Values from experiment

Experiments find that GaN (P63mc, 1e+19 carriers per cm³, wurtzite, 300 K) has an electron mobility of 180 cm²/(V s).
Experiment gives SiC (F-43m, film, β (3C), n-type epilayer on α-SiC substrate, approximate, Hall) an electron mobility of 470 cm²/(V s).
Experiment gives ZnO (film, 1.5e+21 carriers per cm³, Al-doped, pulsed laser deposited at 300 C, Hall) an electron mobility of 30 cm²/(V s).
Experiments find that GaAs (doped, doping level misprinted in source, 298 K) has an electron mobility of 5000 cm²/(V s).
Experiment gives GaN (film, 3e+18 carriers per cm³, unintentionally doped n-type, ECR-MBE film on R-plane sapphire, approximate value) an electron mobility of 20 cm²/(V s).
Experiment gives PbS (rock salt, 300 K) an electron mobility of 700 cm²/(V s).
Experiments find that GaAs (low-field) has an electron mobility of 8800 cm²/(V s).
Experiments find that Ge (Fd-3m, diamond cubic, intrinsic, drift, 298 K) has an electron mobility of 3800 cm²/(V s).
Experiment gives GaAs (F-43m, zincblende, low doping, 298 K) an electron mobility of 8000 cm²/(V s).
Experiment gives Bi2Te3 (298 K) an electron mobility of 420 cm²/(V s).
Experiments find that CrSi2 (298 K) has an electron mobility of 0.27 cm²/(V s).
Experiment gives GaAs (n-type, donor concentration about 1e17 cm-3, approximate maximum versus temperature, 150 K) an electron mobility of 8000 cm²/(V s).
Experiments find that CdSnAs1.2P0.8 (1.6e+18 carriers per cm³, 300 K) has an electron mobility of 3900 cm²/(V s).
Experiments find that In2O3 (1e+20 carriers per cm³, H-doped) has an electron mobility of 100 cm²/(V s).
Experiments find that InP (F-43m, zincblende, 300 K) has an electron mobility of 5000 cm²/(V s).
Experiments find that InP (F-43m, film, 2.5e+14 carriers per cm³, zincblende, n-type VPE layer, Hall, 77 K) has an electron mobility of 131600 cm²/(V s).